Values from experiment

Q: What heat capacity has been measured for Hf (hexagonal, 298 K)?
A: 26.2 J/(mol K).

Task: give the experimental result for Mn3O4 (298.15 K).
Answer: heat capacity 140.52 J/(mol K)

Q: What heat capacity has been measured for CuCl2?
A: 78.9 J/(mol K).

Task: give the experimental result for LaMgAl11O19 (P63/mmc, hexagonal).
Answer: heat capacity 547 J/(mol K)